When Ag2SO4(NH3)4 (H4_17 type) is measured, the unit cell is a = 8.45 Å, c = 6.36 Å.
Researchers measured Ce (Fm-3m, fcc, low-temperature, collapsed form, below -157 C on cooling) and found that its unit cell is a = 4.85 Å.